Reported measurements

Task: give the experimental result for Hg (α, rhombohedral).
Answer: bulk modulus 38.2 GPa

Q: What bulk modulus has been measured for InSb (from single-crystal elastic constants, 298 K)?
A: 46.7 GPa.

Q: What bulk modulus has been measured for AgBr?
A: 40.5 GPa.

Task: give the experimental result for TiH2.
Answer: bulk modulus 142 GPa

Task: give the experimental result for Nb3Sn (Pm-3n, A15, adiabatic, 35 K).
Answer: bulk modulus 165 GPa

Q: What bulk modulus has been measured for KAlSi3O8 (microcline, literature value used as rock-model input)?
A: 57.8 GPa.

Task: give the experimental result for PbI2 (P-3m1, CdI2 type, adiabatic, Hill average from single-crystal constants, 298 K).
Answer: bulk modulus 15.44 GPa

Q: What bulk modulus has been measured for ThTe?
A: 102 GPa.

Q: What bulk modulus has been measured for SbY (Fm-3m, NaCl type)?
A: 66 GPa.

Q: What bulk modulus has been measured for CaMoO4 (adiabatic, Hill average from single-crystal elastic constants, 293 K)?
A: 81.92 GPa.

Q: What bulk modulus has been measured for ZnAl2Se4 (I-4, defect chalcopyrite, second-order Birch-Murnaghan fit)?
A: 43.7 GPa.

Task: give the experimental result for MgAl2O4 (spinel, derived from measured single-crystal elastic constants).
Answer: bulk modulus 196 GPa

Task: give the experimental result for Ba6Dy2Al4O15 (ceramic, about 96% dense ceramic, 298 K).
Answer: bulk modulus 61.5 GPa

Task: give the experimental result for N2 (P63/mmc, β, adiabatic, 40 K).
Answer: bulk modulus 1.45 GPa

Q: What bulk modulus has been measured for LiBaF3 (adiabatic, 293 K)?
A: 74.24 GPa.

Task: give the experimental result for GaAs (4-coordinated).
Answer: bulk modulus 75.4 GPa

Q: What bulk modulus has been measured for TiN?
A: 292 GPa.

Task: give the experimental result for PrMnO3 (orthorhombic).
Answer: bulk modulus 139 GPa

Task: give the experimental result for Ne (solid, extrapolated from 4.7-110 GPa data).
Answer: bulk modulus 1.097 GPa

Task: give the experimental result for Nb (Im-3m, bcc).
Answer: bulk modulus 170 GPa

Task: give the experimental result for InP.
Answer: bulk modulus 71.1 GPa

Q: What bulk modulus has been measured for TiN (Fm-3m, rock salt (B1))?
A: 288 GPa.

Task: give the experimental result for Al2O3 (R-3c, α-Al2O3, adiabatic, Hill average of single-crystal constants, 298 K).
Answer: bulk modulus 251.15 GPa

Task: give the experimental result for Al2BeO4 (Pnma, olivine, isothermal, K' fixed at 4, natural sample, 300 K).
Answer: bulk modulus 242 GPa

Task: give the experimental result for Th (Fm-3m, fcc).
Answer: bulk modulus 54.27 GPa

Task: give the experimental result for SrCO3 (strontianite, isothermal, pressure derivative assumed 4).
Answer: bulk modulus 58 GPa

Q: What bulk modulus has been measured for CoO (Fm-3m, NaCl type)?
A: 185 GPa.

Q: What bulk modulus has been measured for Pb (cubic, 200 K)?
A: 46.2 GPa.

Q: What bulk modulus has been measured for MgCO3?
A: 100 GPa.

Task: give the experimental result for Sn (tetragonal, Reuss value from single-crystal elastic constants, 293 K).
Answer: bulk modulus 53.5 GPa

Q: What bulk modulus has been measured for GeS (alpha-SnS type)?
A: 40.7 GPa.

Q: What bulk modulus has been measured for NiO (Fm-3m, NaCl type, mean cation polyhedral modulus, equals crystal's by symmetry)?
A: 196 GPa.